Values from experiment

## Ba3Ce2(CO3)5F2 (cebaite-(Ce))
Lab-measured results
monoclinic angle β: 95 °

## ZrO2 (monoclinic)
Lab-measured results
monoclinic angle β: 99 °

## Na2CaMg(PO4)2 (brianite)
Lab-measured results
monoclinic angle β: 91 °

## K2CO3
Lab-measured results
monoclinic angle β: 99 °

## BaIn2P2 (monoclinic, 90 K)
Lab-measured results
monoclinic angle β: 95 °

## SiCl4 (phase II, 163 K)
Lab-measured results
monoclinic angle β: 103 °

## Na8.5(AlS4)0.5(SiS4)1.5 (monoclinic)
Lab-measured results
monoclinic angle β: 93 °

## MgAl2(SO4)4(H2O)22 (pickeringite)
Lab-measured results
monoclinic angle β: 95 °

## LuCl3(H2O)6 (298 K)
Lab-measured results
monoclinic angle β: 94 °

## NaAlAsO4F (durangite)
Lab-measured results
monoclinic angle β: 115 °

## Mn2Fe2Al2(PO4)4(OH)2(H2O)8 (rittmanite)
Lab-measured results
monoclinic angle β: 113 °

## K0.25V2O5
Lab-measured results
monoclinic angle β: 109 °

## RhP2 (RhSb2 type)
Lab-measured results
monoclinic angle β: 113 °

## AgP2
Lab-measured results
monoclinic angle β: 113 °

## MnSiO3 (clinopyroxene)
Lab-measured results
monoclinic angle β: 108 °

## Ce3I(SiS4)2 (monoclinic)
Lab-measured results
monoclinic angle β: 98 °

## Gd3Ni19B10 (298 K)
Lab-measured results
monoclinic angle β: 92 °

## BaHg(PO3)4
Lab-measured results
monoclinic angle β: 91 °

## P4S9
Lab-measured results
monoclinic angle β: 105 °

## CuCl2 (monoclinic, 298 K)
Lab-measured results
monoclinic angle β: 121 °

## La0.9Tb0.1NbO4 (powder, monoclinic)
Lab-measured results
monoclinic angle β: 94 °

## Y4Al0.7Si1.3O7.7N1.3 (monoclinic)
Lab-measured results
monoclinic angle β: 108 °

## Mo9O26 (monoclinic)
Lab-measured results
monoclinic angle β: 96 °

## Mg5(CO3)4(OH)2(H2O)4 (hydromagnesite)
Lab-measured results
monoclinic angle β: 114 °

## SiO2 (coesite, 298 K)
Lab-measured results
monoclinic angle β: 120 °

## Cu31S16 (djurleite)
Lab-measured results
monoclinic angle β: 90 °

## UO2Cl2(H2O) (powder)
Lab-measured results
monoclinic angle β: 98 °

## Ca5(SiO4)2(CO3) (spurrite, P21/a setting)
Lab-measured results
monoclinic angle β: 101 °

## Al(UO2)2(VO4)2(OH)(H2O)11 (vanuralite)
Lab-measured results
monoclinic angle β: 103 °

## K6Sn4Se11(H2O)8 (monoclinic)
Lab-measured results
monoclinic angle β: 114 °

## FeGe (monoclinic (CoGe type))
Lab-measured results
monoclinic angle β: 104 °

## InTeBr (monoclinic)
Lab-measured results
monoclinic angle β: 96 °